Experimental results

Ge (along [001], 300 K) | experimental | longitudinal speed of sound 4.9138 km/s
Mg (drawn, annealed) | experimental | longitudinal speed of sound 5.77 km/s
As2S3 (amorphous, 298 K) | experimental | longitudinal speed of sound 2.6 km/s
CdSe (P63mc, wurtzite, along c, 300 K) | experimental | longitudinal speed of sound 3.86 km/s